Laboratory data

Q: What work function has been measured for Sr (polycrystal)?
A: 2.74 eV.

Task: give the experimental result for ThB6 (effective, Richardson constant only 0.3).
Answer: work function 2.92 eV

Task: give the experimental result for V.
Answer: work function 4.3 eV

Task: give the experimental result for W (polycrystal, 99.9% pure).
Answer: work function 4.49 eV

Q: What work function has been measured for Al (Fm-3m, (111) face, fcc)?
A: 4.24 eV.

Task: give the experimental result for Ta.
Answer: work function 4.11 eV

Task: give the experimental result for W (polycrystal, effective Richardson work function).
Answer: work function 4.51 eV

Q: What work function has been measured for GaAs ((110) face, p-type, Zn-doped, cleaved surface, local work function, 298 K)?
A: 4.8 eV.

Q: What work function has been measured for Sn?
A: 4.42 eV.

Q: What work function has been measured for As ((332) face)?
A: 4.55 eV.

Task: give the experimental result for Be.
Answer: work function 5 eV

Q: What work function has been measured for Si ((111) face, n-type, 1 ohm cm, 7x7 reconstructed, bands flattened by surface photovoltage under He I irradiation, 60 K)?
A: 4.65 eV.

Q: What work function has been measured for Pr2O3 (apparent (Richardson) work function)?
A: 1.9 eV.

Task: give the experimental result for W (Im-3m, (112) face, bcc).
Answer: work function 4.9 eV

Q: What work function has been measured for Sr?
A: 2.4 eV.

Task: give the experimental result for Ti.
Answer: work function 4.02 eV

Task: give the experimental result for Zn.
Answer: work function 4.01 eV

Q: What work function has been measured for Ba (approximate value)?
A: 2.5 eV.

Task: give the experimental result for Sn.
Answer: work function 4.4 eV

Task: give the experimental result for Cd (average of widely scattered measurements).
Answer: work function 4.08 eV

Q: What work function has been measured for Sn?
A: 4.37 eV.

Task: give the experimental result for Co3O4 (film, polycrystalline).
Answer: work function 6.3 eV

Task: give the experimental result for Cu (film, after sintering at 200 C).
Answer: work function 4.65 eV

Q: What work function has been measured for LaB6 ((100) face, effective work function, zero-field, activated above 1800 K, 1600 K)?
A: 2.7 eV.

Task: give the experimental result for Ba.
Answer: work function 2.706 eV

Task: give the experimental result for Nb3B4 (extrapolated to 0 K from linear high-temperature dependence).
Answer: work function 3.88 eV

Q: What work function has been measured for Cu2O (Pn-3m, cuprite, approximate)?
A: 5 eV.

Q: What work function has been measured for Pb?
A: 4 eV.

Task: give the experimental result for Cd (A3).
Answer: work function 4.1 eV

Task: give the experimental result for W (average of literature values).
Answer: work function 4.54 eV

Q: What work function has been measured for Cu (average of literature values)?
A: 4.45 eV.

Q: What work function has been measured for In?
A: 4.02 eV.